{"formula": "Sn0.99In0.01Se (polycrystal, 2.9e+17 carriers per cm³, p-type, parallel to pressing direction, 823 K)", "source": "measured", "Seebeck coefficient [μV/K]": 350}
{"formula": "Y (1000 K)", "source": "measured", "Seebeck coefficient [μV/K]": 2.9}
{"formula": "W (older Pb reference scale, 1000 K)", "source": "measured", "Seebeck coefficient [μV/K]": 18}
{"formula": "Cu (300 K)", "source": "measured", "Seebeck coefficient [μV/K]": 1.8}